Values from experiment

- ZnSe (n-type; average where reported values spread, with Pt, 300 K): Schottky barrier for electrons (measured) 1.4 eV
- SiC (P63mc, (0001) face, 4H, n-type, as-deposited contact, with Ti0.58W0.42): Schottky barrier for electrons (measured) 1.2 eV